Experimental results

[measured] SiO2 (α-quartz, to stishovite): transition pressure = 85 kbar
[measured] MnSiO3 (pyroxmangite, to clinopyroxene structure, approximate equilibrium boundary, 1173 K): transition pressure = 70 kbar
[measured] CaCO3 (calcite, to aragonite, 298 K): transition pressure = 3.9 kbar
[measured] GaSb (F-43m, zincblende, to metallic beta-Sn structure (I4_1/amd), 300 K): transition pressure = 62 kbar